## KFeF4 (relative to α-Fe at room temperature, for Fe, 296 K)
Measured results
isomer shift: 0.46 mm/s

## Fe2O3 (powder, maghemite, relative to alpha-Fe; Fe3+, sites unresolved; natural sample, for Fe, 298 K)
Measured results
isomer shift: 0.32 mm/s

## Ba0.1La0.9CoO3 (relative to Fe metal; high-energy line, high-spin trivalent site, for Fe, 574 K)
Measured results
isomer shift: 0.43 mm/s

## Na2TeO4 (against 125I/Cu, for Te, 78 K)
Measured results
isomer shift: -0.99 mm/s

## Ca3Fe2Si3O12 (Ia-3d, garnet, relative to Fe; octahedral Fe3+, for Fe, 298 K)
Measured results
isomer shift: 0.41 mm/s

## Fe(Fe(CN)6) (Berlin Green, relative to bcc Fe; high-spin Fe3+ site bonded to N, for Fe)
Measured results
isomer shift: 0.38 mm/s

## CeFe4P12 (Im-3, filled skutterudite, relative to Fe, for Fe, 300 K)
Measured results
isomer shift: 0.02 mm/s

## Cs2TeCl6 (relative to 125I(Cu) source, for Te, 78 to 80 K)
Measured results
isomer shift: 1.9 mm/s

## K2IrCl6 (relative to Ir metal, for Ir, 1.5 K)
Measured results
isomer shift: -0.95 mm/s

## Fe2TiO5 (powder, pseudobrookite, orthorhombic, against iron metal, 8f site, prepared at 800 °C for 20 h, for Fe, 298 K)
Measured results
isomer shift: 0.38 mm/s

## Mg0.13Fe0.87SiO3 (Pbca, orthopyroxene, M1 site, against metallic iron at 295 K, for Fe, 295 K)
Measured results
isomer shift: 1.2 mm/s

## Y3Fe5O12 (Ia-3d, garnet, a site, against Fe57 in stainless steel source, for Fe, 300 K)
Measured results
isomer shift: 0.55 mm/s

## Mg0.914Fe0.076Al1.999O4 (Fd-3m, spinel, vs room-temperature alpha-iron; tetrahedral Fe2+, minor doublet; natural, unannealed, for Fe, 220 K)
Measured results
isomer shift: 0.86 mm/s

## AuTm (against Pt source; phase with no quadrupole splitting listed, for Au, 4.2 K)
Measured results
isomer shift: 6.5 mm/s

## FeOOH (feroxyhite (δ'-FeOOH), relative to metallic Fe; paramagnetic doublet, poorly crystalline, for Fe, 298 K)
Measured results
isomer shift: 0.37 mm/s